Experimental results

| compound | density [g/cm³], experimental |
|---|---|
| Bi4Si3O12 (I-43d, eulytite) | 6.6 |
| NH4H2AsO4 (tetragonal, paraelectric) | 2.311 |
| Ta (bcc, 293 K) | 16.7 |
| Na3UF7 (I4/mmm, tetragonal) | 4.49 |
| SrCO3 | 3.736 |
| IrO2 | 11.66 |
| La6CoGe2S14 (hexagonal, from X-ray cell) | 4.608 |
| SmF2 (Fm-3m, CaF2 type) | 6.16 |
| Ca3Fe2Si3O12 (Ia-3d, andradite, X-ray density from cell) | 3.849 |
| CaWO4 (I41/a, scheelite, 298 K) | 6.119 |
| NaAlSi2O6(H2O) (analcime) | 2.27 |
| Tm (hexagonal) | 9.332 |